Measurements on Eu1.9Ce0.1Cu0.99Ni0.01O4 (I4/mmm, polycrystal, T', annealed in Ar, oxygen content nominal, for Cu-O) yield a bond length of 1.9523 Å.
By experiment, one obtains for Ba1.14Mo8O16 (Mo1-Mo2', regular cluster, for Mo-Mo) a bond length of 2.578 Å.
By experiment, one obtains for ReCl4 (β, metal-metal bond within Re2Cl9 unit, for Re-Re) a bond length of 2.73 Å.
Measurements on NbS3 (P-1, triclinic, short distance in Nb pairs along b, for Nb-Nb) yield a bond length of 3.037 Å.
By experiment, one obtains for CaCO3 (R-3c, calcite, for Ca-O, 299 K) a bond length of 2.36 Å.
By experiment, one obtains for CsV3O8 (P21/m, monoclinic, apical bond of first type of VO5 square pyramid, for V-O) a bond length of 1.52 Å.
By experiment, one obtains for Cu0.335Se0.582(HSeO3)2CuCl3(H2O)3 (Pna21, shortest at Cu1 octahedral site, for Cu-Cl, 296 K) a bond length of 2.3 Å.
By experiment, one obtains for K2MnF3SO4 (Pbcn, bridging O(1), for S-O) a bond length of 1.507 Å.
Measurements on Hg (solid, for Hg-Hg, 223 K) yield a bond length of 3.005 Å.
By experiment, one obtains for CuGaSe2 (I-42d, chalcopyrite, for Cu-Se) a bond length of 2.417 Å.
By experiment, one obtains for OsO2 (P42/mnm, rutile, metal-metal distance along octahedral chain, for Os-Os) a bond length of 3.184 Å.
By experiment, one obtains for W (Im-3m, bcc, for W-W, 298 K) a bond length of 2.741 Å.
Measurements on Si3N4 (P63, β, Si-N2, for Si-N) yield a bond length of 1.745 Å.
By experiment, one obtains for ZnF2(Pb5(CrO4)3SiO4)2 (P-1, hemihedrite, Si-O(14), for Si-O) a bond length of 1.64 Å.
Measurements on SnS (α (orthorhombic), short bond perpendicular to the layer, for Sn-S, along a) yield a bond length of 2.633 Å.
By experiment, one obtains for Eu (Im-3m, bcc, for Eu-Eu, 293 K) a bond length of 3.965 Å.
By experiment, one obtains for Mn2O3 (mean first-shell radius, corrected, for Mn-O) a bond length of 1.92 Å.
Measurements on Y3Fe5O12 (Ia-3d, garnet, octahedral a-site Fe, for Fe-O) yield a bond length of 2 Å.
Measurements on LiNbF6 (for Nb-F) yield a bond length of 1.863 Å.
Measurements on K3BrO (for K-Br) yield a bond length of 3.69 Å.
Measurements on NaSn2F5 (mean over 4-coordinate Sn(II), for Sn-F) yield a bond length of 2.23 Å.
By experiment, one obtains for I2(SO3F)2 (P212121, shorter of two bonds, for I-O) a bond length of 2.09 Å.
By experiment, one obtains for Tl2Ba2CaCu2O8 (I4/mmm, tetragonal Tl-2212, for Tl-O, 298 K) a bond length of 1.978 Å.
By experiment, one obtains for CaI2 (6-coordinated, for Ca-I) a bond length of 3.12 Å.
By experiment, one obtains for K2CuCl4(H2O)2 (for Cu-O) a bond length of 1.97 Å.
By experiment, one obtains for (Mn0.37Fe0.63)2O3 (Ia-3, cubic bixbyite, mixed Mn/Fe 8(a) site, for Mn-O, 298 K) a bond length of 2.009 Å.
Measurements on ZnS (wurtzite, for Zn-S) yield a bond length of 2.34 Å.
By experiment, one obtains for Mg1.8Fe0.2SiO4 (Pnma, olivine, mean over SiO4 tetrahedron, for Si-O, 297 K) a bond length of 1.637 Å.
By experiment, one obtains for NbO2 (I41/a, low-temperature tetragonal (distorted rutile), short distance within Nb-Nb doublet, for Nb-Nb) a bond length of 2.74 Å.
By experiment, one obtains for Ni80P20 (amorphous, for Ni-P) a bond length of 2.28 Å.
Measurements on OsB2 (for B-B) yield a bond length of 1.873 Å.
By experiment, one obtains for VSb (P63/mmc, NiAs type, for V-Sb) a bond length of 2.815 Å.